Researchers measured Os (P63/mmc, hcp) and found that its pressure derivative of the bulk modulus is 4.
Researchers measured Ge (powder, equation-of-state fit) and found that its pressure derivative of the bulk modulus is 4.3.
When MgO is measured, the pressure derivative of the bulk modulus is 4.52.
When MgO (adiabatic, 300 K) is measured, the pressure derivative of the bulk modulus is 4.13.
Researchers measured MgO (isothermal, from equation-of-state fit, 300 K) and found that its pressure derivative of the bulk modulus is 4.35.
When TiO2 (PbO2 type) is measured, the pressure derivative of the bulk modulus is 4.1.
When SrTiO3 (powder, tausonite, bulk modulus fixed at ultrasonic value) is measured, the pressure derivative of the bulk modulus is 5.3.
Researchers measured MgO (adiabatic modulus) and found that its pressure derivative of the bulk modulus is 3.85.
Researchers measured NaCl (Fm-3m, rock salt, isothermal modulus, 298 K) and found that its pressure derivative of the bulk modulus is 5.38.
Researchers measured MgO (Fm-3m, rock salt, adiabatic modulus, isothermal pressure derivative, 298 K) and found that its pressure derivative of the bulk modulus is 4.16.
When Si (298 K) is measured, the pressure derivative of the bulk modulus is 4.9.
Researchers measured P and found that its pressure derivative of the bulk modulus is 4.5.
Researchers measured Th (Birch equation fit, 298 K) and found that its pressure derivative of the bulk modulus is 4.2.
When GaP (F-43m, zincblende) is measured, the pressure derivative of the bulk modulus is 4.78.
Researchers measured Pt and found that its pressure derivative of the bulk modulus is 5.3.
When SiC (F-43m, zincblende (B3, 3C)) is measured, the pressure derivative of the bulk modulus is 3.57.
When Nb is measured, the pressure derivative of the bulk modulus is 3.4.
Researchers measured P (powder, orthorhombic) and found that its pressure derivative of the bulk modulus is 4.5.
Researchers measured V2O5 and found that its pressure derivative of the bulk modulus is 12.
When MgO (Fm-3m, rock salt, adiabatic modulus, 298 K) is measured, the pressure derivative of the bulk modulus is 4.27.
Researchers measured (NH4)2SiF6 and found that its pressure derivative of the bulk modulus is 9.
Researchers measured LiBr (isothermal) and found that its pressure derivative of the bulk modulus is 3.5.
Researchers measured PbTe (Fm-3m, NaCl type, 298 K) and found that its pressure derivative of the bulk modulus is 3.8.
Researchers measured Fe2SiO4 (fayalite, isothermal) and found that its pressure derivative of the bulk modulus is 5.2.
Researchers measured AlN (Fm-3m, rock-salt, high-pressure phase, zero-pressure value) and found that its pressure derivative of the bulk modulus is 4.8.
Researchers measured SiO2 (quartz, isothermal) and found that its pressure derivative of the bulk modulus is 6.4.
When Rb (195 K) is measured, the pressure derivative of the bulk modulus is 3.96.
When Cu is measured, the pressure derivative of the bulk modulus is 5.59.
When CsBr is measured, the pressure derivative of the bulk modulus is 5.
Researchers measured K and found that its pressure derivative of the bulk modulus is 3.97.
Researchers measured NaCl (300 K) and found that its pressure derivative of the bulk modulus is 5.35.
When NbS2 is measured, the pressure derivative of the bulk modulus is 8.6.